{"formula": "CuMg0.5Mn1.5O4 (Fd-3m, spinel, 4 K)", "source": "experimental", "saturation moment per atom [μB]": 0.55}
{"formula": "NiFe2O4 (Fd-3m, spinel, 0 K)", "source": "experimental", "saturation moment per atom [μB]": 0.34}
{"formula": "Fe (bcc, derived from measured saturation flux density)", "source": "experimental", "saturation moment per atom [μB]": 2.1}
{"formula": "Co (Im-3m, film, bcc, metastable, epitaxial on GaAs(110))", "source": "experimental", "saturation moment per atom [μB]": 1.5}
{"formula": "Co2MnSn (Fm-3m, L2_1)", "source": "experimental", "saturation moment per atom [μB]": 1.3}
{"formula": "Co (0 K)", "source": "experimental", "saturation moment per atom [μB]": 1.7}
{"formula": "Dy2Fe23B3 (at 5 T, 1.5 K)", "source": "experimental", "saturation moment per atom [μB]": 1.1}
{"formula": "Fe0.7Co0.3 (average per atom, from Slater-Pauling curve)", "source": "experimental", "saturation moment per atom [μB]": 2.5}
{"formula": "Zn0.5Ge0.5NiFeO4 (spinel, 298 K)", "source": "experimental", "saturation moment per atom [μB]": 0.14}
{"formula": "Pr0.5Ca0.5MnO3 (perovskite, field-induced ferromagnetic phase above 25 T, extrapolated to zero field; ground state antiferromagnetic, 1.4 K)", "source": "experimental", "saturation moment per atom [μB]": 0.68}
{"formula": "Sc2FeRu1.2Ir3.8B2 (at 5 T, 4 K)", "source": "experimental", "saturation moment per atom [μB]": 0.22}
{"formula": "CoS2 (Pa-3, pyrite)", "source": "experimental", "saturation moment per atom [μB]": 0.32}
{"formula": "DyCu4Ag (F-43m, polycrystal, AuBe5 type, extrapolated to infinite field, 4.2 K)", "source": "experimental", "saturation moment per atom [μB]": 1.5}
{"formula": "Ni3Fe (Pm-3m, Cu3Au type, ordered, approximate)", "source": "experimental", "saturation moment per atom [μB]": 1.2}
{"formula": "Cu2MnSn (Heusler, 0 K)", "source": "experimental", "saturation moment per atom [μB]": 1}
{"formula": "MnFe2O4 (polycrystal, spinel, slowly cooled and annealed, 4.1 K)", "source": "experimental", "saturation moment per atom [μB]": 0.66}
{"formula": "La0.67Sr0.33MnO3 (film, 10 nm film on SrTiO3, low temperature, per Mn, for Mn)", "source": "experimental", "saturation moment per atom [μB]": 4}
{"formula": "TmFe10Si2 (I4/mmm, ThMn12 type, 4.2 K)", "source": "experimental", "saturation moment per atom [μB]": 0.79}
{"formula": "Co (listed as unpaired spins per atom)", "source": "experimental", "saturation moment per atom [μB]": 1.7}
{"formula": "Ni2MnSn (Heusler)", "source": "experimental", "saturation moment per atom [μB]": 1}
{"formula": "NdFe4As12 (Im-3, filled skutterudite, approximate, at 7 T, close to saturation, 2 K)", "source": "experimental", "saturation moment per atom [μB]": 0.14}
{"formula": "CrTe2 (P-3m1, film, 1T, approximate, 7 monolayers thick, MBE-grown, 5 K)", "source": "experimental", "saturation moment per atom [μB]": 1}
{"formula": "MnCo2O4 (spinel, approximate, 0 K)", "source": "experimental", "saturation moment per atom [μB]": 0.014}
{"formula": "NdCo4B (P6/mmm)", "source": "experimental", "saturation moment per atom [μB]": 0.97}